formula, source, activation energy of diffusion [eV]
"MnCl2 (self-diffusion, above 330 C, anion vacancies form, for Cl, 603 to 693 K)", measured, 1.6
MgO (for O), measured, 2.61
Si (for Al), measured, 3.39
"Ge (interstitial diffusion, for Au)", measured, 0.63
"NaCl (for Sr, 873 to 1023 K)", measured, 1.36
"Ca0.15Zr0.85O1.85 (cubic stabilized (fluorite), self-diffusion, highest temperature regime, for O)", measured, 0.84
"GaAs (substrate doping not reported, for Sn)", measured, 2.5
"Tl2Se (polycrystal, for Se, 423 to 573 K)", measured, 0.58
"Pd (fcc, for Pd)", measured, 2.76
"CdTe (second mechanism, independent of Cd pressure, for Ga)", measured, 1.56
"Au (mono-vacancy contribution, from analysis of several experimental data sets, for Au)", measured, 1.76
"Ag2HgI4 (polycrystal, α, for Ag, 313 to 383 K)", measured, 0.47
"SiO2 (amorphous, film, ion implanted, O2, for As)", measured, 3.7
"CdS (high S2 pressure, at fixed S2 pressure, for S)", measured, 2.08
"S (above 373 K, for S)", measured, 2
"Si (for In, 1373 to 1623 K)", measured, 3.9